Measured properties

Researchers measured Nb70Zr10Si20 (amorphous, melt-quenched ribbon, 100 g load) and found that its Vickers hardness is 715 kgf/mm².

Researchers measured Os (hcp) and found that its Vickers hardness is 530 kgf/mm².